Laboratory data

CoCl2 (zero surface coverage, for n-octane, 323 to 353 K) | measured | heat of adsorption 10.3 kcal/mol
Nb (film, evaporated film, initial heat, for O2, 298 K) | measured | heat of adsorption 208 kcal/mol
Ta (initial heat, low coverage, for H2) | measured | heat of adsorption 45 kcal/mol
Ta (film, for H2, 300 K) | measured | heat of adsorption 30 kcal/mol
W ((110) face, for CO) | measured | heat of adsorption 27 kcal/mol
Ta (film, chemisorption, low coverage, for H2, 298 K) | measured | heat of adsorption 45 kcal/mol
Fe (film, chemisorption, low coverage, for C2H4, 298 K) | measured | heat of adsorption 68 kcal/mol
Cu ((100) face, initial heat, for CO) | measured | heat of adsorption 13.5 kcal/mol
Na0.97(AlO2)(SiO2)1.48 (zeolite X, zero coverage, evacuated at 400 C, partly decationized, for C2H4) | measured | heat of adsorption 9.2 kcal/mol
Cr (film, zero coverage, evaporated film, for H2) | measured | heat of adsorption 45 kcal/mol
Cu ((311) face, initial value, varies with coverage, for H2, 251 to 297 K) | measured | heat of adsorption 9.3 kcal/mol
W ((100) face, beta2 state, for N2) | measured | heat of adsorption 80 kcal/mol
Pt ((111) face, binding energy of adsorbate to surface, for N) | measured | heat of adsorption 127 kcal/mol
W ((111) face, for H2) | measured | heat of adsorption 37 kcal/mol
Mo (film, initial heat, low coverage, evaporated film, for CO2) | measured | heat of adsorption 109 kcal/mol
Co (film, evaporated film, initial heat, for O2, 298 K) | measured | heat of adsorption 100 kcal/mol